Some typical values of the energy gap are 0 eV for yttrium hypocarbide, 0 eV for Y2Fe14B, 0 eV for Rh3Y7, 0 eV for YPd3, 0 eV for YGe and 2.71 eV for BiYWO6.